Experimental results

According to lab measurements, HfN (Fm-3m, NaCl type, for Hf-N) has a bond length of 2.2 Å.
According to lab measurements, NiSSb (P213, ullmannite, for S-Sb) has a bond length of 2.4 Å.
According to lab measurements, CrSb2 (Pnnm, marcasite, two of the six metal-anion distances, for Cr-Sb) has a bond length of 2.8 Å.
According to lab measurements, ZrO2 (Fm-3m, fluorite, for Zr-O) has a bond length of 2.2 Å.
In the laboratory, B(OH)3 (P-1, sassolite, triclinic, B-O bond within the layers, for B-O) shows a bond length of 1.4 Å.
According to lab measurements, Ba4SiAs4 (P-43n, for Si-As) has a bond length of 2.4 Å.
In the laboratory, Nd0.5Ca0.5MnO3 (charge-ordered, short bond in ab plane, for Mn-O, along [110], 10 K) shows a bond length of 1.9 Å.
In the laboratory, Zn3P2 (tetragonal, shortest of four distances, for Zn-P) shows a bond length of 2.4 Å.
According to lab measurements, Cs (for Cs-Cs) has a bond length of 5.3 Å.
According to lab measurements, MnF2 (P42/mnm, rutile, two equal bonds of MX6 octahedron, for Mn-F) has a bond length of 2.1 Å.
According to lab measurements, TiN0.61 (I41/amd, filled ThSi2 type, for Ti-N) has a bond length of 2 Å.
In the laboratory, Cs2Lu7Cl18C (for Lu-C) shows a bond length of 2.5 Å.